Experimental results

compound, source, density [kg/m³]
MgSiO3 (enstatite), experimental, 3190
"H2O (ice, 273 K)", experimental, 900
Ni (1600 K), experimental, 8320
Ni (fcc), experimental, 8910